formula, source, resistivity [μΩ cm]
"Sn (film, β, electrodeposited from fluoborate bath)", measured, 11.4
Ag0.297Pd0.703 (300 K), measured, 40.7
"Sn (polycrystal, tetragonal, 295 K)", measured, 11.1
Rh (given as electrical conductivity), measured, 4.55